Measured properties

ZrSiO4 (I41/amd, zircon, along c) by measurement -> static permittivity 10.69
ZrTe3O8 (ceramic, at 4 GHz) by measurement -> static permittivity 67.5